## Ba(Nd0.5Nb0.5)O3 (perovskite, (NH4)3FeF6 structure)
Lab-measured results
unit cell: a = 8.54 Å

## Na6Pb4(SO4)6Cl2 (P63/m, apatite)
Lab-measured results
unit cell: a = 9.815 Å

## BaCa4Si16O36(OH)2(H2O)10 (macdonaldite)
Lab-measured results
unit cell: a = 14.081 Å, b = 13.109 Å, c = 23.56 Å

## Tb (P63/mmc, hcp, 294 K)
Lab-measured results
unit cell: a = 3.61 Å